Pt0.6Au0.4 (4f7/2, for Au) | measured | core-level binding energy 83.5 eV
Mn2O3 (α, 2p3/2, for Mn) | measured | core-level binding energy 641.7 eV
Ba (5p3/2, for Ba) | measured | core-level binding energy 14.8 eV
SiC (Si 2p1/2, carbide component, as-received wafer, for Si) | measured | core-level binding energy 101.6 eV
Mg (2p1/2, relative to Fermi level, for Mg) | measured | core-level binding energy 49.6 eV
Ga (M4,5 (3d), for Ga) | measured | core-level binding energy 18 eV
Mg(PO3)2 (amorphous, O 1s, double-bonded oxygen (P=O), fitted component, C 1s referenced, for O) | measured | core-level binding energy 531.15 eV
CuInSe2 (3d5/2, p-type, as-grown Bridgman crystal, for In) | measured | core-level binding energy 444.7 eV
ZnSe (Se 3p3/2, for Se) | measured | core-level binding energy 161 eV
Mo (M3, for Mo) | measured | core-level binding energy 393 eV
CaZrO3 (2s, C1s at 285.0 eV, for O) | measured | core-level binding energy 20.6 eV
MoS2 (film, 3d3/2, for Mo) | measured | core-level binding energy 232.2 eV
Al2O3 (film, 2s, oxide layer on Al, for Al) | measured | core-level binding energy 120.4 eV
Ag (3d, for Ag) | measured | core-level binding energy 374 eV
In2Te3 (In photoelectron line, for In) | measured | core-level binding energy 444.8 eV
S (S 2p, C 1s = 285 eV reference, for S) | measured | core-level binding energy 164.2 eV
FeO (3s, for Fe) | measured | core-level binding energy 93.3 eV
Pd (N2,3 (4p), for Pd) | measured | core-level binding energy 51 eV
BaSO4 (3p1/2, for Ba) | measured | core-level binding energy 1137 eV
ZnO (zincite, O 1s, for O) | measured | core-level binding energy 530.3 eV
Mg7Si8O22(OH)2 (anthophyllite, 1s, for O) | measured | core-level binding energy 532.6 eV
Ti (3p1/2, for Ti) | measured | core-level binding energy 32.6 eV
Sc (3p (unresolved 1/2, 3/2), relative to vacuum level (work function added), for Sc) | measured | core-level binding energy 31.84 eV
TiN (Ti 2p3/2, C 1s = 284.6 eV, in TiN+BN heated at 1400 °C, for Ti) | measured | core-level binding energy 455.6 eV
Bi4Ti3O12 (film, 2p3/2, for Ti) | measured | core-level binding energy 457.96 eV
Ti (2p1/2, for Ti) | measured | core-level binding energy 460.8 eV
La (3p1/2, for La) | measured | core-level binding energy 1206 eV
S (2p, solid S8, for S) | measured | core-level binding energy 164 eV
NaF (2p, for Na) | measured | core-level binding energy 33 eV
Au (5s (O1), for Au) | measured | core-level binding energy 108 eV
Ti2O3 (2p3/2, C 1s reference 284.8 eV, for Ti) | measured | core-level binding energy 457.4 eV
MnF2 (3p, 7P term, relative to valence band top, for Mn) | measured | core-level binding energy 46.76 eV